By experiment, one obtains for ZrSiO4 (288 to 298 K) a density of 4.5 g/cm³.

By experiment, one obtains for TlF (Fmmm, orthorhombic (B24)) a density of 8.36 g/cm³.

Measurements on ZnS (β, cubic, theoretical density) yield a density of 4.1 g/cm³.

By experiment, one obtains for HgO (montroydite, 298 K) a density of 11.211 g/cm³.

Measurements on PbNi(SeO3)2 (β, orthorhombic, calculated from X-ray cell) yield a density of 5.996 g/cm³.

By experiment, one obtains for Ca3Mn1.5Al0.5(SiO4)2(OH)4 (I41/acd, henritermierite, calculated from X-ray cell) a density of 3.4 g/cm³.

By experiment, one obtains for H2 (solid, 4.35 K) a density of 0.089 g/cm³.

Measurements on Pb (chemical lead, typical value, 298 K) yield a density of 11.34 g/cm³.

By experiment, one obtains for Ti (α, hcp) a density of 4.54 g/cm³.

By experiment, one obtains for Ni11As8 (maucherite) a density of 8.0343 g/cm³.

By experiment, one obtains for OsCl3 a density of 5.3 g/cm³.

By experiment, one obtains for NaCl(H2O)2 (hydrohalite, 273 K) a density of 1.63 g/cm³.

Measurements on SmCl3(H2O)6 yield a density of 2.38 g/cm³.

Measurements on V2O3 (R-3c, karelianite) yield a density of 5.016 g/cm³.

Measurements on ZrO2 (given as specific gravity) yield a density of 5.73 g/cm³.

By experiment, one obtains for Pu2O3 (β, hexagonal) a density of 11.47 g/cm³.

Measurements on PuAsO4 (monoclinic) yield a density of 7.97 g/cm³.

By experiment, one obtains for Sr a density of 2.639 g/cm³.

Measurements on HgAl2Te4 (structure assignment uncertain) yield a density of 5.81 g/cm³.

Measurements on W (Im-3m, bcc, 298 K) yield a density of 19.261 g/cm³.

Measurements on CsFe(BP3O11) (orthorhombic, calculated from X-ray cell) yield a density of 3.434 g/cm³.

By experiment, one obtains for CdTe (F-43m, zincblende, 300 K) a density of 5.86 g/cm³.

Measurements on MnTaF7(H2O)6 (powder, hexagonal, MnTiF6.6H2O type) yield a density of 2.75 g/cm³.

By experiment, one obtains for S (α (orthorhombic), 293 K) a density of 2.08 g/cm³.

Measurements on Re7B3 yield a density of 18.629 g/cm³.

Measurements on Ag2Pb5Sb8S18 (Pmmn, fizélyite) yield a density of 5.56 g/cm³.

By experiment, one obtains for Na4B10O17(H2O)7 (ezcurrite) a density of 2.05 g/cm³.

Measurements on PbCu(AsO4)(OH) (Pnma, duftite-α, measured specific gravity, natural mineral) yield a density of 6.4 g/cm³.

Measurements on Sb (gray, 298 K) yield a density of 6.68 g/cm³.

Measurements on Se (363 K) yield a density of 4.7641 g/cm³.

Measurements on ThC2 yield a density of 8.96 g/cm³.

By experiment, one obtains for Ag5SbS4 (stephanite, from specific gravity) a density of 6.26 g/cm³.